Values from experiment

compound & method & cohesive energy [kJ/mol] \\
\hline
Be (enthalpy of atomisation) & experiment & 325 \\
Sc (atomization enthalpy at 298 K, 298 K) & experiment & 377.9 \\
Hf (P63/mmc, hcp, sublimation enthalpy at 298 K, 298 K) & experiment & 619.2 \\
K (sublimation enthalpy to atoms) & experiment & 89 \\
Ce (atomisation enthalpy) & experiment & 423 \\
Sn (white tin, standard enthalpy of atomisation, 298 K) & experiment & 302 \\
Sc (sublimation enthalpy at 25 C, 298 K) & experiment & 381.29 \\
Si (enthalpy of atomisation at 298 K, not 0 K, 298 K) & experiment & 450 \\